{"formula": "ZnTe (approximate value, 298 K)", "source": "experimental", "optical gap [eV]": 2.2}
{"formula": "GeTe2 (film, annealed at 80 °C, partly crystallised, Tauc plot)", "source": "experimental", "optical gap [eV]": 0.8}
{"formula": "Sb2O3 (amorphous, approximate value)", "source": "experimental", "optical gap [eV]": 3.8}
{"formula": "SnO2 (film, 6e+20 carriers per cm³, heavily F-doped, oxygen-deficient, degenerate n-type)", "source": "experimental", "optical gap [eV]": 4.6}
{"formula": "KCl (table mostly from optical gaps)", "source": "experimental", "optical gap [eV]": 7.0}
{"formula": "ZnO (film, wurtzite, spin-coated on sapphire, Tauc plot)", "source": "experimental", "optical gap [eV]": 3.3}
{"formula": "Al2Se3 (P63mc, wurtzite, 300 K)", "source": "experimental", "optical gap [eV]": 3.1}
{"formula": "Ga2O3 (β, light polarised E||b, quasi-direct, optical absorption edge, along b)", "source": "experimental", "optical gap [eV]": 4.8}
{"formula": "BiOI (powder, powder with mainly (010) facets exposed, UV-vis diffuse reflectance)", "source": "experimental", "optical gap [eV]": 1.9}
{"formula": "ZnO (film, direct, degenerately Al-doped, Burstein-Moss shifted, transmission and reflection)", "source": "experimental", "optical gap [eV]": 3.7}
{"formula": "Cs3Sb (film, fit of absorption to (hv-Eg)^1/2, probably upper limit of gap, optical absorption)", "source": "experimental", "optical gap [eV]": 1.6}
{"formula": "GaN (film, direct, optical transmission)", "source": "experimental", "optical gap [eV]": 3.4}